{"formula": "LiNi0.75Co0.15Mn0.1O2 (R-3m, 2p3/2, Ni2+ component, for Ni)", "source": "lab-measured", "core-level binding energy [eV]": 853.5}
{"formula": "Na2Al2Si3O10(H2O)2 (natrolite, 2p, for Al)", "source": "lab-measured", "core-level binding energy [eV]": 74.25}
{"formula": "Cu (polycrystal, Cu 2p3/2, foil under graphene, 6 min CVD, for Cu)", "source": "lab-measured", "core-level binding energy [eV]": 932.4}
{"formula": "Ag0.49Au0.51 (3d3/2, for Ag)", "source": "lab-measured", "core-level binding energy [eV]": 374}
{"formula": "Se (2p1/2, from valence band top, for Se)", "source": "lab-measured", "core-level binding energy [eV]": 1474.3}
{"formula": "Mg(OH)2 (brucite, O 1s, for O)", "source": "lab-measured", "core-level binding energy [eV]": 532.2}
{"formula": "MgB2 (polycrystal, B 1s, sputter-cleaned surface, for B)", "source": "lab-measured", "core-level binding energy [eV]": 187.2}
{"formula": "TiC (C 1s, for C)", "source": "lab-measured", "core-level binding energy [eV]": 281.6}
{"formula": "B (B 1s, for B)", "source": "lab-measured", "core-level binding energy [eV]": 186.5}
{"formula": "SnO2 (1s, referenced to C 1s at 285.0 eV, for O)", "source": "lab-measured", "core-level binding energy [eV]": 530.9}
{"formula": "Pb0.98Ga0.02Te (2p1/2, Ga3+ component, for Ga)", "source": "lab-measured", "core-level binding energy [eV]": 1144.5}
{"formula": "CdS (film, 3d3/2, as-deposited chemical bath film, C 1s at 284.8 eV, for Cd)", "source": "lab-measured", "core-level binding energy [eV]": 411.9}
{"formula": "Fe (2p, species in wear transfer film, C 1s at 284.8 eV, for Fe)", "source": "lab-measured", "core-level binding energy [eV]": 707}
{"formula": "Gd (3s, for Gd)", "source": "lab-measured", "core-level binding energy [eV]": 1881}
{"formula": "Cu2O (Cu 2p3/2, for Cu)", "source": "lab-measured", "core-level binding energy [eV]": 932.5}
{"formula": "Fe3O4 (film, 1s, component in mixed corrosion film on steel, for O)", "source": "lab-measured", "core-level binding energy [eV]": 529.92}
{"formula": "CaCO3 (R-3c, calcite, 1s, untreated mineral surface, for O)", "source": "lab-measured", "core-level binding energy [eV]": 530.98}
{"formula": "Pd (3d3/2, for Pd)", "source": "lab-measured", "core-level binding energy [eV]": 340.9}
{"formula": "Ba (4s, for Ba)", "source": "lab-measured", "core-level binding energy [eV]": 253.5}
{"formula": "CdTe (4d, relative to valence-band maximum, for Cd)", "source": "lab-measured", "core-level binding energy [eV]": 10.49}
{"formula": "NiO (2p3/2, main peak, lower component, for Ni)", "source": "lab-measured", "core-level binding energy [eV]": 854.1}
{"formula": "U (6p3/2, for U)", "source": "lab-measured", "core-level binding energy [eV]": 16.9}
{"formula": "SiO2 (amorphous, film, main Si oxide component, approximate, oxide on Si wafer, for Si, 298 K)", "source": "lab-measured", "core-level binding energy [eV]": 103.4}
{"formula": "Nd (3d5/2, for Nd)", "source": "lab-measured", "core-level binding energy [eV]": 980.8}